| formula | core-level binding energy [eV], measured |
|---|---|
| Ga (3d, for Ga) | 20 |
| Pd (3s, for Pd) | 672 |
| Sm (3s, for Sm) | 1724 |
| Ta (4d5/2, for Ta) | 227.1 |
| Ti (3s, for Ti) | 58.4 |
| Pd (3d5/2, for Pd) | 334.9 |
| Ca3Cr2(SiO4)3 (uvarovite, 2p3/2, for Cr) | 578.3 |
| Te (3p3/2, for Te) | 819 |
| KF (powder, 2p3/2, relative to vacuum, charging-corrected with C 1s = 290.0 eV, for K) | 297.9 |
| LiI (4d5/2, for I) | 49.2 |
| Tl2Ba2Ca2Cu3O10 (3d3/2, for Ba) | 794.6 |
| Cr (film, 2p3/2, elemental Cr in Co-Cr coating, for Cr) | 574.4 |
| Pr (4p3/2, for Pr) | 218 |
| YBa2Cu3O7 (O 1s, for O) | 528.7 |
| Ga (3s, for Ga) | 159.5 |
| Hf (4s (N1), relative to Fermi level, for Hf) | 538 |
| KF (2p3/2, for K) | 292.5 |
| NaNO2 (1s, for N) | 403.8 |
| Li2CO3 (C 1s of carbonate, C 1s reference 285 eV, for C) | 289.9 |
| SnO2 (Sn 4d, for Sn) | 26.3 |
| SrF2 (powder, 1s, Ce,Eu-doped nanophosphor, for F) | 684.7 |
| Sm (4p3/2, for Sm) | 249 |
| Ca5(PO4)3(OH) (film, hydroxyapatite, 2p3/2, C 1s at 284.6 eV, for Ca) | 347.3 |
| GaAs (3d, cleaved surface, for Ga) | 19.2 |